Reported measurements

composition, source, superconducting temperature [K]
Ba0.6K0.4Fe2As2, experimental, 35
NbN0.65C0.35, experimental, 17.5
Zr0.5Hf0.5V2 (cF24 Laves phase), experimental, 10.1
"DyNi2B2C (I4/mmm, LuNi2B2C type)", experimental, 6.2